Experimental results

formula & method & diffusion prefactor D0 [cm²/s] \\
\hline
MgO (for O) & experiment & 0.00019 \\
Rb (for Rb, 250 to 313 K) & experiment & 0.23 \\
Si (extrinsic, oxidation-enhanced, 10% O2 in N2 anneal, for P, along [111], 1273 to 1473 K) & experiment & 0.00037 \\
Ge (for As) & experiment & 10 \\
Th (β, chemical diffusion, dilute solute, for C, 1713 to 1953 K) & experiment & 0.022 \\
GaAs (for Mg, 1013 to 1297 K) & experiment & 0.023 \\
Ir (fcc, for Ir) & experiment & 0.36 \\
Al (for Zn) & experiment & 0.18 \\
Nb (impurity diffusion, for C) & experiment & 0.004 \\
Pb (for Sn) & experiment & 0.034 \\
NaAlSi3O8 (albite, for O, 713 to 1078 K) & experiment & 4.5e-05 \\
Mo (for H, 522 to 622 K) & experiment & 7.6e-05 \\